Experiments find that MnBi2Te4 (3d3/2, for Te) has a core-level binding energy of 582.7 eV.